Laboratory data

- FeSi2: electronic permittivity (experimental) 31
- CuAl0.2Ga0.8Se2 (from reflectivity at 3000-4000 cm-1, along c): electronic permittivity (experimental) 6.1
- Se (α-monoclinic): electronic permittivity (experimental) 6.1
- NaCl (Fm-3m, rocksalt, square of optical refractive index): electronic permittivity (experimental) 2.2
- Ge (Fd-3m, diamond): electronic permittivity (experimental) 16
- SiO2 (α-quartz, along c): electronic permittivity (experimental) 2.4
- UO2 (Fm-3m, fluorite, 298 K): electronic permittivity (experimental) 5.3
- RbBr (squared refractive index extrapolated from visible to infinite wavelength): electronic permittivity (experimental) 2.3